Values from experiment

Researchers measured VCl4 (SnBr4 type) and found that its melting point is -28 °C.
When K2O2 (approximate) is measured, the melting point is 490 °C.
Researchers measured LiI(H2O)2 and found that its melting point is 78 °C.
When Zn (approximate) is measured, the melting point is 420 °C.
When PuRh2 (Fd-3m, MgCu2 type, incongruent (peritectic)) is measured, the melting point is 1340 °C.
When Ag (in air with stirring, lowered by absorbed oxygen, not sharply defined) is measured, the melting point is 954.9 °C.
When ZnSm4S7 (incongruent) is measured, the melting point is 1450 °C.
When Ru (hexagonal) is measured, the melting point is 2310 °C.
Researchers measured Ti3Pt (Pm-3n, A15, congruent) and found that its melting point is 1370 °C.
When GeH4 is measured, the melting point is -166 °C.
When As (under its own vapour pressure, not 1 atm) is measured, the melting point is 818 °C.
When NaPO3 is measured, the melting point is 640 °C.